Measured properties

When Ge (density-of-states, 4 K) is measured, the hole mass is 0.37 m_e. When CrSi2 (P6222, C40, density-of-states, approximate) is measured, the hole mass is 5 m_e. When CdTe (magnetic field along <110>, mass in plane normal to field, heavy holes) is measured, the hole mass is 0.81 m_e. When GaSb (F-43m, zinc blende, heavy holes) is measured, the hole mass is 0.29 m_e. Researchers measured InSb (F-43m, zinc blende, approximate, heavy holes) and found that its hole mass is 0.4 m_e. Researchers measured SiC (P63mc, 4H, density-of-states) and found that its hole mass is 1 m_e. When PbTe (longitudinal, 0 K) is measured, the hole mass is 0.31 m_e. When In0.53Ga0.47As (parallel to [110], heavy holes) is measured, the hole mass is 0.56 m_e. Researchers measured C (Fd-3m, diamond, heavy holes, 300 K) and found that its hole mass is 1.1 m_e. Researchers measured InSb (along [110], heavy holes, 20 K) and found that its hole mass is 0.42 m_e. When Ge (split-off, band curvature, 298 K) is measured, the hole mass is 0.08 m_e. Researchers measured GaAs (F-43m, zinc-blende, light holes) and found that its hole mass is 0.087 m_e. When GaSb (F-43m, zinc blende, light holes) is measured, the hole mass is 0.042 m_e. Researchers measured Mg2Si (Fm-3m) and found that its hole mass is 0.87 m_e. When GaAs (F-43m, zincblende, density-of-states, recommended value, light holes, 300 K) is measured, the hole mass is 0.076 m_e. Researchers measured CdTe (zincblende, light holes, 300 K) and found that its hole mass is 0.13 m_e. Researchers measured SnS (orthorhombic, in the basal plane) and found that its hole mass is 0.2 m_e. When PbS (density-of-states) is measured, the hole mass is 0.1 m_e. When Si (diamond, light holes) is measured, the hole mass is 0.15 m_e. When GaP (from low-temperature measurements) is measured, the hole mass is 0.6 m_e. Researchers measured Ge (average over orientations, heavy holes, 4 K) and found that its hole mass is 0.32 m_e. When Cu2O (smallest effective mass) is measured, the hole mass is 0.58 m_e. When PbSe (rock salt) is measured, the hole mass is 0.08 m_e. Researchers measured GaP (zincblende, heavy holes) and found that its hole mass is 0.67 m_e. When Ge (Fd-3m, diamond, heavy holes, 300 K) is measured, the hole mass is 0.33 m_e. Researchers measured Ge (density-of-states, heavy and light bands only) and found that its hole mass is 0.34 m_e. Researchers measured Si (single overall value) and found that its hole mass is 0.57 m_e. When CdSe (hexagonal, along c, 298 K) is measured, the hole mass is 1 m_e. Researchers measured Bi2Se3 and found that its hole mass is 0.12 m_e. When PbTe (single valley, L-point maximum, longitudinal, 298 K) is measured, the hole mass is 0.27 m_e. Researchers measured CdSe (P63mc, wurtzite, valence band v1, in the basal plane) and found that its hole mass is 0.45 m_e. When GaSb (optical effective mass, p-type, constant up to about 6e19 cm-3, 298 K) is measured, the hole mass is 0.19 m_e.